compound	heat capacity (measured) [J/(mol K)]
Pb (mean over the range, 273 to 373 K)	26.9
SnS (298 K)	49
K2CO3 (293 K)	121
HgI (291 K)	48